Experimental results

formula, source, defect level below the conduction band [eV]
"Ge (recombination centre from fast neutron or gamma irradiation, tentative assignment, for Ge interstitial)", experimental, 0.2
"Si (singly negative charge state, n-type epitaxial, for divacancy)", experimental, 0.41
"C (Fd-3m, diamond, donor, substitutional, approximate, for P)", experimental, 0.6
"GaN (P63mc, wurtzite, interstitial, for C)", experimental, 1.35
"Si (acceptor, interstitial, for V)", experimental, 0.18
"GaAs (donor, As site, approximate, for S)", experimental, 0.006
"Si ((-/0) transition, at Si(111)-SiO2 interface, for Pb centre (Si dangling bond))", experimental, 0.3
"SiC (4H, donor, N on carbon site, for N)", experimental, 0.1
"ZnS (donor, approximate, for Al)", experimental, 0.1
"ZnS (shallow donor, optical ionisation energy, for Al)", experimental, 0.1
"GaP (isoelectronic electron trap, nearest-neighbour Zn on Ga and O on P sites, for Zn-O complex)", experimental, 0.3
"SiC (4H, Z1/2 center, charge transition (2-/0), negative U, n-type, for C vacancy)", experimental, 0.63